Reported measurements

Al2O3 (R-3c, ceramic, corundum, 0% porosity, 298 K) was studied experimentally, and its Young's modulus equals 411 GPa.